Laboratory data

- Te (hexagonal): Young's modulus (measured) 43 GPa
- SiC (ceramic, α, sintered, 98% dense, 298 K): Young's modulus (measured) 417 GPa
- Cu (minimum over crystal directions): Young's modulus (measured) 66.9 GPa
- B4C (whisker): Young's modulus (measured) 480 GPa
- BN (ceramic, CVD, along a): Young's modulus (measured) 22 GPa
- SiC (F-43m, β): Young's modulus (measured) 436 GPa
- Al2O3 (ceramic, 99.9% pure, >99% dense, 22 um grains, MgO sintering aid): Young's modulus (measured) 380 GPa
- GeO2 (amorphous, vitreous, 77 K): Young's modulus (measured) 45 GPa
- Al2O3 (ceramic, 99.8% purity): Young's modulus (measured) 345 GPa
- SiC (ceramic, mixed 4H/6H, powder with 0.6 wt% O, 3.21 g/cm3): Young's modulus (measured) 435 GPa
- W (fiber): Young's modulus (measured) 390 GPa
- Si3N4: Young's modulus (measured) 270 GPa
- Fe (along [111]): Young's modulus (measured) 285 GPa
- SrF2 (Fm-3m): Young's modulus (measured) 89 GPa
- Al2O3 (polycrystal, high-density, porosity below 5%, 298 K): Young's modulus (measured) 366 GPa
- Ti: Young's modulus (measured) 115.8 GPa
- Fe0.764Al0.236: Young's modulus (measured) 130 GPa
- AlN (ceramic): Young's modulus (measured) 275 GPa
- Zr (P63/mmc, α, hcp): Young's modulus (measured) 95.5 GPa
- Cu (Fm-3m, fcc, along [100]): Young's modulus (measured) 68.9 GPa
- ZrO2 (ceramic, monoclinic): Young's modulus (measured) 240 GPa
- W (bcc, 1273 K): Young's modulus (measured) 344.5 GPa
- Cu0.805Zn0.195 (polycrystal, α (fcc), nominal composition, converted from wt% Zn): Young's modulus (measured) 119 GPa
- Ag: Young's modulus (measured) 74.7 GPa